Measured properties

| compound | unit cell, measured |
|---|---|
| LaCr(CN)6(H2O)5 (P63/m) | a = 7.705 Å, c = 14.816 Å |
| NbN (δ, cubic) | a = 4.385 Å |
| InS (β, orthorhombic) | a = 3.944 Å, b = 4.447 Å, c = 10.648 Å |
| Mg14(PO4)6(PO3OH)2(OH)6 (P63mc, phosphoellenbergerite) | a = 12.467 Å, c = 5.044 Å |
| TaSe2 (6R) | a = 3.456 Å |
| (ZrO2)92(Y2O3)7.9(Tb4O7)0.1 (Fm-3m, powder, cubic (c-ZrO2), as-grown, before annealing) | a = 5.138 Å |
| Be (Im-3m, β, bcc) | a = 2.551 Å |
| Ca3Si(OH)6(CO3)(SO4)(H2O)12 (thaumasite, 130 K) | a = 11.022 Å, c = 10.374 Å |
| DyBa2Cu3O7 (film, 600 A epitaxial layer on La0.667Ca0.333MnO3/SrTiO3 (001), 298 K) | c = 11.69 Å |
| Tl4PbSe3 (tetragonal) | a = 8.535 Å |
| CdS (film, cubic, nanocrystalline, 20 nm crystallites, 298 K) | a = 5.81 Å |
| Al30Mg40Zn30 (Im-3, cubic quasicrystal approximant) | a = 14.355 Å |
| Sr9In(PO4)7 (monoclinic, low-temperature modification, alternative cell setting with beta 132.93 deg) | a = 18.043 Å, b = 10.663 Å, c = 18.371 Å |
| SiC (8H, 300 K) | a = 3.079 Å, c = 20.147 Å |
| HgCrO4 | a = 7.346 Å, b = 8.527 Å, c = 5.514 Å |
| TiN (face centred cubic) | a = 4.244 Å |
| Cu3FeS8 (fukuchilite, cubic) | a = 5.604 Å |
| NH4NO3 (III) | c = 7.14 Å |
| Na2SrSnS4 (trigonal) | a = 23.838 Å, c = 7.115 Å |
| La2Si2O7 (type A (tetragonal)) | a = 6.795 Å, c = 24.871 Å |
| CeSb (Fm-3m, NaCl type) | a = 6.399 Å |
| Ca(VO)2(PO4)2 | a = 11.795 Å, b = 15.784 Å, c = 7.19 Å |
| Fe(OH)2 (P-3m1, trigonal) | a = 3.262 Å, c = 4.596 Å |
| BaGe2 (P4332, cubic SrSi2 type) | a = 6.88 Å |
| Ho0.01Gd0.60Lu0.39 (powder, hexagonal, 298 K) | a = 3.584 Å, c = 5.682 Å |
| Ce3In (Pm-3m, ordered Cu3Au type) | a = 5.001 Å |
| CoGe1.5Se1.5 (skutterudite, pseudocubic cell) | a = 8.308 Å |
| W2C (film, f.c.c., layer from tungsten carbonyl decomposition) | a = 4.16 Å |
| MgP4O11 (orthorhombic Pmc21 polymorph) | a = 9.67 Å, b = 35.4 Å, c = 14.521 Å |
| ErCoO3 (orthorhombic) | a = 5.12 Å, b = 5.416 Å, c = 7.34 Å |
| PuOs2 (P63/mmc, MgZn2 type) | a = 5.326 Å, c = 8.665 Å |
| K (Im-3m, bcc, 5 K) | a = 5.23 Å |